Measured properties

composition & method & diffusion prefactor D0 [cm²/s] \\
\hline
Cr (Im-3m, bcc, for O) & experiment & 0.0001 \\
Cd (hexagonal, for Cd, along c) & experiment & 0.12 \\
Li (for Li) & experiment & 0.39 \\
GaAs (implanted Be, during annealing, for Be) & experiment & 6e-09 \\
Fe (Fm-3m, γ, fully dense, for P, 1553 to 1623 K) & experiment & 28 \\
Si (intrinsic, substitutional dopant, for Al) & experiment & 1.4 \\
NaCl (for Au, 823 to 973 K) & experiment & 0.2 \\
NaCl (intrinsic region, for Na, 879 to 994 K) & experiment & 33 \\
Co0.0003Ni0.9997 (polycrystal, contains 0.1-0.2 Mg, for Co, 1423 to 1663 K) & experiment & 1.1 \\
Ag (volume diffusion, approximate value, for Ag) & experiment & 0.12 \\
Ni (for C) & experiment & 0.12 \\
Eu (polycrystal, for Eu, 771 to 1072 K) & experiment & 1 \\
Ag (for Cd, 773 to 1173 K) & experiment & 0.44 \\
Ag (for Ag) & experiment & 0.4 \\
Fe2O3 (hematite, for O, 1173 to 1523 K) & experiment & 2 \\
Ge (for Zn, 873 to 1173 K) & experiment & 5 \\
La1.85Sr0.15CuO4 (tetragonal, for O, in the basal plane, 873 to 1173 K) & experiment & 6.5e-08 \\
Ag (for Zn, 916 to 1197 K) & experiment & 0.54 \\
Al (dilute, for Fe) & experiment & 53 \\
TiO2 (in air, for Ti, along c) & experiment & 0.046 \\
Ti (beta, for C, 1373 to 1673 K) & experiment & 0.003 \\
W (volume diffusion, for Th) & experiment & 1 \\
GaAs (interstitial-substitutional pairing, for Li) & experiment & 0.53 \\
Si (interstitial oxygen, best fit to dichroism and mass transport data, for O, 603 to 1523 K) & experiment & 0.16 \\
Fe0.791Cr0.209 (for Fe, 848 to 927 K) & experiment & 0.65 \\
NaCl (for Mn, 723 to 1023 K) & experiment & 2e-05 \\
Fe (Fm-3m, γ, fcc, for Fe) & experiment & 1.1 \\
V (Im-3m, bcc, dilute limit, for D) & experiment & 0.00038 \\
CoSi2 (film, lattice diffusion, for B) & experiment & 0.09 \\
Fe (Im-3m, polycrystal, α, paramagnetic, for V, 1058 to 1172 K) & experiment & 124 \\
Al (for H, 285 to 328 K) & experiment & 0.92 \\
Ge (for Ge, 973 to 1173 K) & experiment & 87 \\